InP (E0 transition, extrapolated to 0 K by Varshni fit to data from 77 K up, photoreflectance, 0 K) by measurement -> band gap 1.43 eV
BaO (Fm-3m, NaCl structure, direct, at X, 2 K) by measurement -> band gap 3.98 eV
ZnGeP2 (chalcopyrite, pseudodirect, lowest interband transition A) by measurement -> band gap 1.99 eV
CuGaSe2 (film, solar cell absorber) by measurement -> band gap 1.67 eV
CeOs4As12 (polycrystal, filled skutterudite, electrical resistivity) by measurement -> band gap 0.005 eV
GaAs (F-43m, zincblende, direct, 120 K) by measurement -> band gap 1.5 eV
ZnS (F-43m, zinc-blende, direct, optical absorption, 298 K) by measurement -> band gap 3.67 eV
GaAs (direct, 0 K) by measurement -> band gap 1.52 eV